{"formula": "Bi2S3 (298 K)", "source": "experimental", "band gap [eV]": 1.3}
{"formula": "BaB2O4 (direct)", "source": "experimental", "band gap [eV]": 6.2}
{"formula": "CdS (direct, extrapolated to 0 K, 0 K)", "source": "experimental", "band gap [eV]": 2.58}
{"formula": "CuGaS2", "source": "experimental", "band gap [eV]": 2.5}
{"formula": "Ag2CrO4", "source": "experimental", "band gap [eV]": 1.75}
{"formula": "CaTiO3 (n-type)", "source": "experimental", "band gap [eV]": 3.4}
{"formula": "NiO (approximate, p-type)", "source": "experimental", "band gap [eV]": 3.6}
{"formula": "CdSnP2 (chalcopyrite)", "source": "experimental", "band gap [eV]": 1.16}
{"formula": "AlSb (F-43m, zincblende, indirect, 0 K)", "source": "experimental", "band gap [eV]": 1.6}
{"formula": "TiO2 (film, sol-gel electrode from ethanol-isopropanol, as prepared)", "source": "experimental", "band gap [eV]": 3.03}
{"formula": "Li3CuO3 (n-type, 298 K)", "source": "experimental", "band gap [eV]": 0.88}
{"formula": "BiOBr", "source": "experimental", "band gap [eV]": 2.77}
{"formula": "SiC (F-43m, 3C, indirect, approximate value)", "source": "experimental", "band gap [eV]": 2.3}
{"formula": "GaAs (optical, 300 K)", "source": "experimental", "band gap [eV]": 1.43}
{"formula": "Cs2SnCl6", "source": "experimental", "band gap [eV]": 3.9}
{"formula": "Zn0.88Mn0.12Te (photomodulated reflectance)", "source": "experimental", "band gap [eV]": 2.31}